Reported measurements

## AlSb (longitudinal, 298 K)
Lab-measured results
electron mass: 1 m_e

## AlSb ((100) minimum, transverse)
Lab-measured results
electron mass: 0.25 m_e

## Cd3As2 (n-type, degenerate, 298 K)
Lab-measured results
electron mass: 0.046 m_e

## CdSe (hexagonal)
Lab-measured results
electron mass: 0.13 m_e

## Co0.93Ni0.07SbS (density-of-states, single parabolic band analysis, n-type)
Lab-measured results
electron mass: 6.1 m_e

## GaN (F-43m, zincblende, band edge)
Lab-measured results
electron mass: 0.15 m_e

## InP (F-43m, zincblende, 298 K)
Lab-measured results
electron mass: 0.08 m_e

## ZnTe
Lab-measured results
electron mass: 0.12 m_e

## CuCl (derived from exciton-electron collision model and exciton reduced mass 0.39)
Lab-measured results
electron mass: 0.43 m_e

## PbSe (average weighted mass)
Lab-measured results
electron mass: 0.3 m_e

## InN (weighted average over directions)
Lab-measured results
electron mass: 0.055 m_e

## CdS
Lab-measured results
electron mass: 0.2 m_e

## RbCl (Fm-3m, rock salt, polaron mass)
Lab-measured results
electron mass: 1 m_e

## GaAs (band-edge mass, conduction band minimum, 293 K)
Lab-measured results
electron mass: 0.068 m_e

## Si (transverse)
Lab-measured results
electron mass: 0.19 m_e

## InSb (zincblende, conduction band bottom, 298 K)
Lab-measured results
electron mass: 0.012 m_e

## Ga0.95In0.05N0.019As0.981 (film, 4e+19 carriers per cm³, n-type, at Fermi level, 298 K)
Lab-measured results
electron mass: 0.38 m_e

## CdS (P63mc, wurtzite, density-of-states, 300 K)
Lab-measured results
electron mass: 0.25 m_e

## HgSe (1e+17 carriers per cm³, cyclotron mass, low temperature)
Lab-measured results
electron mass: 0.025 m_e

## InSb (k = 0 minimum)
Lab-measured results
electron mass: 0.014 m_e

## InSb (n-type, cyclotron mass, B along [111])
Lab-measured results
electron mass: 0.012 m_e

## HgTe (F-43m, zincblende)
Lab-measured results
electron mass: 0.028 m_e

## GaAs (n-type, lowest valley)
Lab-measured results
electron mass: 0.068 m_e

## Ge (Fd-3m, diamond, longitudinal)
Lab-measured results
electron mass: 1.6 m_e